compound, source, density [g/cm³]
CaO (lime), experimental, 3.3
RbBH4, experimental, 1.92
CaS2O3(H2O)6 (298 K), experimental, 1.87
"NiSb2 (Pnnm, marcasite, from X-ray cell)", experimental, 8.01
"Mg(UO2)2Si2O7(H2O)6 (C2/m, sklodowskite)", experimental, 3.64
"Lu2SiO5 (C2/c, monoclinic C2/c)", experimental, 7.4
"RuSbS (P21/c, arsenopyrite type, 298 K)", experimental, 7.76
"KAlSi3O8 (P-1, microcline, amazonite variety, from specific gravity)", experimental, 2.56
"SrSO4 (Pnma, celestite (barite type))", experimental, 3.97
"SiC (ceramic, hot-pressed, zero porosity)", experimental, 3.2
"Tm2Si2O7 (powder, type C (monoclinic), 293 K)", experimental, 5.82
"C (diamond, CVD diamond)", experimental, 3.52
AlN (hexagonal), experimental, 3.28
"Mg3Al2Si3O12 (pyrope, garnet, 298 K)", experimental, 3.563
"Pb(PO3)2 (amorphous, melt-quenched glass)", experimental, 5
AsS (pararealgar), experimental, 3.52
"Hf (P63/mmc, hcp, 293 K)", experimental, 13.09
"PuB (cubic, theoretical density)", experimental, 14.1
Al0.3Ti1.4V0.2Zr1.3NbTa0.8 (bcc), experimental, 7.7
Bi2Mn4O10 (Pbam), experimental, 7.133
CuSO4(H2O)5 (293 to 298 K), experimental, 2.28
"K2ZrSi3O9 (wadeite, natural mineral, minor Ti and Na)", experimental, 3.1
PuO (fcc), experimental, 13.9
"MgO (given as relative density, 298 K)", experimental, 3.58